- CaZrO3 (monoclinic, 298 to 773 K): linear thermal expansion coefficient (experimental) 9.1 10⁻⁶/K
- Si (Fd-3m, diamond structure, not heavily doped, 300 K): linear thermal expansion coefficient (experimental) 2.6 10⁻⁶/K
- LiAlSiO4 (β-eucryptite, Al/Si disordered, along a, 20 to 298 K): linear thermal expansion coefficient (experimental) -1 10⁻⁶/K
- NaF (73 K): linear thermal expansion coefficient (experimental) 7.9 10⁻⁶/K
- CaCO3 (along c, 300 K): linear thermal expansion coefficient (experimental) 24 10⁻⁶/K
- MgO (periclase, 293 to 1973 K): linear thermal expansion coefficient (experimental) 16 10⁻⁶/K
- Ca2Al2FeSi3O12(OH) (epidote, perpendicular to b and c, from principal values, along a*, 298 K): linear thermal expansion coefficient (experimental) 3.1 10⁻⁶/K
- MgAl2O4 (Fd-3m, ceramic, spinel): linear thermal expansion coefficient (experimental) 6.3 10⁻⁶/K
- Nb2SnC: linear thermal expansion coefficient (experimental) 7.8 10⁻⁶/K
- Ti (purity above 99%, 296 K): linear thermal expansion coefficient (experimental) 8.4 10⁻⁶/K
- Al23O27N5 (ceramic, spinel-type ALON, mean value to this temperature, 373 K): linear thermal expansion coefficient (experimental) 5.2 10⁻⁶/K
- Fe (273 to 373 K): linear thermal expansion coefficient (experimental) 12 10⁻⁶/K